Measured properties

As measured, Mn2.77Ga (I4/mmm, film, D0_22, uniaxial Ku, on SrTiO3 (001), 300 K) is found to have a magnetic anisotropy constant of 1.4 MJ/m³. As measured, Fe0.15Co0.25Ni0.60 (Fm-3m, fcc, K1; alloy percentages not stated as at.% or wt.%, 671 K) is found to have a magnetic anisotropy constant of -0.00033 MJ/m³.